Measured properties

PdP2 (monoclinic, I2/a cell setting) | measured | unit cell a = 6.207 Å, b = 5.857 Å, c = 5.874 Å
Mg3.0Ca7.0(PO4)6(OH)2 (P63/m, apatite) | measured | unit cell a = 9.459 Å, c = 6.8 Å